Values from experiment

By experiment, one obtains for NH4H2PO4 (at 2000 nm, along c) a refractive index of 1.452.
By experiment, one obtains for FeSO4(H2O) (C2/c, at 589 nm, szomolnokite, least principal value) a refractive index of 1.591.
By experiment, one obtains for BeO (at 1e+06 nm, millimetre-wave) a refractive index of 2.63.
By experiment, one obtains for BaTiSi3O9 (at 589 nm, benitoite, mean of principal indices) a refractive index of 1.78.
By experiment, one obtains for Ca(H2PO4)2(H2O) (P-1, at 610 nm, middle principal value) a refractive index of 1.515.
Measurements on ScF3 (film, at 300 nm) yield a refractive index of 1.499.
Measurements on Cr (at 589.29 nm) yield a refractive index of 3.2112.
Measurements on YF3 (at 589 nm, middle principal value) yield a refractive index of 1.553.
Measurements on CdS (at 1058.2 nm, along c) yield a refractive index of 2.345.
Measurements on Ba2Al2O5(H2O)5 (at 589 nm, middle principal value) yield a refractive index of 1.655.
By experiment, one obtains for PbSbO2Cl (Cmcm, at 671 nm, nadorite, Li light, Djebel Nador sample, greatest principal value) a refractive index of 2.4.
Measurements on SiO2 (amorphous, at 633 nm, fused silica) yield a refractive index of 1.456.